composition & method & unit cell \\
\hline
Ni6Fe2(OH)16SO4(H2O)4 (R-3m, honessite) & experiment & a = 3.083 Å, c = 26.71 Å \\
K2Co3(P2O7)2(H2O)2 (P21/a setting) & experiment & a = 9.229 Å, b = 8.11 Å, c = 9.122 Å \\
Mn3Ga (P63/mmc, hexagonal DO19) & experiment & a = 5.4 Å, c = 4.35 Å \\
Yb (γ, hP2, below 270 K) & experiment & a = 3.88 Å, c = 6.386 Å \\
Pb5(VO4)3Cl (P63/m, vanadinite) & experiment & a = 10.317 Å, c = 7.338 Å \\
Co (αCo (fcc)) & experiment & a = 3.554 Å \\
Cu2MnSiSe4 (wurtz-stannite, 300 K) & experiment & a = 7.912 Å, b = 6.774 Å, c = 6.501 Å \\
N2H5ClO4 & experiment & a = 14.412 Å, b = 5.389 Å, c = 12.797 Å \\
YB66 (cF1608) & experiment & a = 23.44 Å \\
Pb5SeO7 (orthorhombic, alternative smaller cell) & experiment & a = 3.921 Å, b = 3.731 Å, c = 5.721 Å \\
Fe2N (orthorhombic) & experiment & a = 4.83 Å, b = 5.523 Å, c = 4.425 Å \\
GaN (F-43m, film, zincblende, MBE film on MgO(001)) & experiment & a = 4.531 Å \\
Ti0.9V0.1C0.4 (fcc) & experiment & a = 4.281 Å \\
NH4I3 (orthorhombic) & experiment & a = 6.653 Å, b = 9.679 Å, c = 10.842 Å \\
XeF2 (body-centered tetragonal) & experiment & a = 4.315 Å, c = 6.995 Å \\
NiZn (Pm-3m, CsCl type) & experiment & a = 2.91 Å \\
Ca2Ti2O6 (film, pyrochlore) & experiment & a = 9.9 Å \\
Be3Al2Si6O18 (P6/mcc, beryl) & experiment & a = 9.188 Å, c = 9.189 Å \\
NbN (δ', hexagonal) & experiment & a = 2.965 Å, c = 5.535 Å \\
Cu2Mo6S8 (rhombohedral Chevrel phase) & experiment & a = 9.605 Å, c = 10.225 Å \\
NdHg (A2, ordered as B2) & experiment & a = 3.77 Å \\
Mn0.44Ti0.51O (Fd-3m, spinel type) & experiment & a = 8.67 Å \\
Fe2Ti (P63/mmc, polycrystal, minor phase in as-cast NdFe11Ti ingot) & experiment & a = 4.787 Å, c = 7.815 Å \\
Cu0.92Sn0.08 (303 K) & experiment & a = 3.694 Å \\